- Hg0.835Cd0.165Te (degenerate n-type, Burstein-Moss shifted, effective donors 4e16 cm-3, infrared transmission, 200 K): optical gap (experimental) 0.1 eV